Experimental results

Q: What Curie temperature has been measured for Pr0.7Ba0.3MnO3?
A: 188 K.

Task: give the experimental result for Na2CoFeF7 (weberite).
Answer: Curie temperature 80 K